- Zr2Si: melting point (measured) 1925 °C
- Ag6HgSiSe6 (orthorhombic γ-phase, congruent): melting point (measured) 939 °C
- Al2O3 (polycrystal, α, commercial fibre, 99 wt% Al2O3): melting point (measured) 2045 °C
- AlN (P63mc, wurtzite, under high-pressure N2 to retard evaporation): melting point (measured) 2800 °C
- Zr: melting point (measured) 1845 °C
- CaTiO3 (perovskite): melting point (measured) 1960 °C
- Cu (deoxidized copper, 99.9+% Cu): melting point (measured) 1082 °C
- SrSi2 (cubic): melting point (measured) 1100 °C
- SiO2 (Fd-3m, high (β) cristobalite): melting point (measured) 1728 °C
- WC (simple hexagonal): melting point (measured) 2775 °C
- La2O3 (approximate value): melting point (measured) 2300 °C
- Ag0.4966Pd0.5034: melting point (measured) 1350 °C